Values from experiment

By experiment, one obtains for S (orthorhombic, at about 100 MHz, along a) a static permittivity of 3.5.
By experiment, one obtains for La5AlTi3O15 (ceramic, at 3.4 GHz) a static permittivity of 28.
By experiment, one obtains for MnNb2O6 (at 5-500 kHz, along a, 298 K) a static permittivity of 17.
By experiment, one obtains for Al2O3 (ceramic, 99% pure, at 10 GHz, 298 K) a static permittivity of 9.
Measurements on La0.21Na0.21Ca0.58Ti0.42Fe0.29Nb0.29O3 (ceramic, at 6.6 GHz) yield a static permittivity of 59.
Measurements on Si (77 K) yield a static permittivity of 12.
By experiment, one obtains for SiO2 (amorphous, vitreous silica, at 8600 MHz, synthetic Type III, 573 K) a static permittivity of 3.9.
By experiment, one obtains for Y2BaCu0.5Zn0.5O5 (ceramic, at 10.7 GHz) a static permittivity of 14.